Laboratory data

In the laboratory, YBa2Cu3O7 (Pmmm, orthorhombic) shows a superconducting temperature of 93 K. According to lab measurements, LaPt2 (Fd-3m, C15) has a superconducting temperature of 0.46 K. According to lab measurements, YBa2Cu3O7 (slightly oxygen deficient, O7-delta) has a superconducting temperature of 92 K. According to lab measurements, Nb3Ge (Pm-3n, film, A15, sputtered) has a superconducting temperature of 23.2 K. According to lab measurements, Ru2Y has a superconducting temperature of 1.52 K. In the laboratory, Bi1.6Pb0.4Sr1.6La0.4CuO6 (highest Tc, O6+delta) shows a superconducting temperature of 39 K. According to lab measurements, Mo0.12Si0.25V0.63 (Pm-3n, A15) has a superconducting temperature of 5.1 K. According to lab measurements, LaO0.9F0.1FeAs (9.8e+20 carriers per cm³) has a superconducting temperature of 24 K. According to lab measurements, Ba0.85Ir4As12 (Im-3, filled skutterudite) has a superconducting temperature of 4.8 K. According to lab measurements, Y2Ba4Cu7O14 has a superconducting temperature of 40 K. According to lab measurements, YBa2Cu3O7 (orthorhombic, resistive transition) has a superconducting temperature of 90 K. According to lab measurements, Mo6Se7I (Chevrel phase, rhombohedral) has a superconducting temperature of 7.6 K. In the laboratory, Nb3Ga (Pm-3n, A15, quenched) shows a superconducting temperature of 20.3 K. In the laboratory, OsNb3 shows a superconducting temperature of 1.05 K. In the laboratory, EuBaSrCu3O6.9 (tetragonal, oxygen content approximate) shows a superconducting temperature of 60 K. In the laboratory, Os2Nb shows a superconducting temperature of 2.52 K.